In the laboratory, Fe0.924Mn0.076 (polycrystal, bcc, relative to alpha-Fe; Fe with 1 Mn nearest neighbour, for Fe, 298 K) shows an isomer shift of -0.015 mm/s.
According to lab measurements, SrFeO2.8 (relative to nitroprusside; Fe(IV) line in mixed oxalate decomposition product heated at 700 C, for Fe, 298 K) has an isomer shift of 0.27 mm/s.
In the laboratory, NdIr2 (against V(Os) source, for Ir) shows an isomer shift of 0.87 mm/s.
According to lab measurements, Fe2O3 (R-3c, hematite, relative to iron foil; weathering product on pyrite, for Fe) has an isomer shift of 0.38 mm/s.